- Xe (solid, 54 K): linear thermal expansion coefficient (experimental) 190 10⁻⁶/K
- LaOCl (P4/nmm, powder, PbFCl type, along c, 301 to 793 K): linear thermal expansion coefficient (experimental) 13 10⁻⁶/K
- Au (273.15 to 673.15 K): linear thermal expansion coefficient (experimental) 15 10⁻⁶/K
- Be (273 to 373 K): linear thermal expansion coefficient (experimental) 12 10⁻⁶/K
- LaCrO3 (ceramic, perovskite, 298 to 513 K): linear thermal expansion coefficient (experimental) 6.7 10⁻⁶/K
- PtTe2 (P-3m1, powder, Cd(OH)2 type, along c, 293 to 864 K): linear thermal expansion coefficient (experimental) 27 10⁻⁶/K
- SiO2 (α-quartz, along a, 298 K): linear thermal expansion coefficient (experimental) 14 10⁻⁶/K
- NaAl11O17 (β-Al2O3, hexagonal, 298 to 1473 K): linear thermal expansion coefficient (experimental) 6.3 10⁻⁶/K
- MgO (mean over range, 273 to 1273 K): linear thermal expansion coefficient (experimental) 14 10⁻⁶/K
- I (273 to 373 K): linear thermal expansion coefficient (experimental) 93 10⁻⁶/K
- Al5BO9 (ceramic, along b, 777 to 1473 K): linear thermal expansion coefficient (experimental) 7.1 10⁻⁶/K
- LiAlO2 (P41212, γ, tetragonal, along c): linear thermal expansion coefficient (experimental) 15 10⁻⁶/K
- Mn3Ag0.5Co0.5N (polycrystal, antiperovskite, 300 to 320 K): linear thermal expansion coefficient (experimental) -5 10⁻⁶/K
- Lu2(MoO4)3 (orthorhombic Sc2(WO4)3 type, along a, 298 to 1073 K): linear thermal expansion coefficient (experimental) -8.7 10⁻⁶/K
- C (Fd-3m, diamond, gem-quality, 1175 K): linear thermal expansion coefficient (experimental) 4.8 10⁻⁶/K
- BN (ceramic, hexagonal, hot-pressed, perpendicular to pressing direction): linear thermal expansion coefficient (experimental) 1.1 10⁻⁶/K
- Os (313 K): linear thermal expansion coefficient (experimental) 5.7 10⁻⁶/K
- MnO2 (P42/mnm, rutile (β), along a): linear thermal expansion coefficient (experimental) 6.7 10⁻⁶/K
- Cu (polycrystal, annealed, 99.9% plus purity, 273 to 373 K): linear thermal expansion coefficient (experimental) 17 10⁻⁶/K
- TbB12 (300 to 1300 K): linear thermal expansion coefficient (experimental) 5 10⁻⁶/K
- Al2O3 (film, thermally grown oxide): linear thermal expansion coefficient (experimental) 8 10⁻⁶/K
- LiF (73 K): linear thermal expansion coefficient (experimental) 4.4 10⁻⁶/K
- NaBr (Fm-3m, NaCl structure, 200 K): linear thermal expansion coefficient (experimental) 37 10⁻⁶/K
- Al2O3 (ceramic, 99.5% pure, 298 to 673 K): linear thermal expansion coefficient (experimental) 6.5 10⁻⁶/K